Reported measurements

As measured, Ge (n-type doped substrate, measured beneath a Ge:Mn film, 280 K) is found to have a thermal conductivity of 70.1 W/(m K).

As measured, Pr (293 K) is found to have a thermal conductivity of 11.729 W/(m K).

As measured, AlSb (F-43m, zincblende, 298 K) is found to have a thermal conductivity of 57 W/(m K).

Gd (293 K) was studied experimentally, and its thermal conductivity equals 10.5 W/(m K).

Be (commercial grade S-200F) was studied experimentally, and its thermal conductivity equals 216 W/(m K).

As measured, EuB6 (ceramic, total, hot-pressed sample, 298 K) is found to have a thermal conductivity of 23 W/(m K).

As measured, Zn0.98Al0.02O (ceramic, 1273 K) is found to have a thermal conductivity of 5 W/(m K).

As measured, C (amorphous, 298 K) is found to have a thermal conductivity of 1.59 W/(m K).

As measured, Cu (very pure, 293 K) is found to have a thermal conductivity of 395 W/(m K).

As measured, TiO2 (tetragonal) is found to have a thermal conductivity of 8 W/(m K).

As measured, TlTe (polycrystal, lattice part, hot-pressed, approximate) is found to have a thermal conductivity of 2.8 W/(m K).

Hg (polycrystal, solid, 200 K) was studied experimentally, and its thermal conductivity equals 29 W/(m K).

As measured, Sn (along c, 200 K) is found to have a thermal conductivity of 57 W/(m K).

As measured, In (273 K) is found to have a thermal conductivity of 83.7 W/(m K).

Ta (highest-purity specimen, 600 K) was studied experimentally, and its thermal conductivity equals 59 W/(m K).

Al (Fm-3m, fcc, 99.996% purity, 298 K) was studied experimentally, and its thermal conductivity equals 234 W/(m K).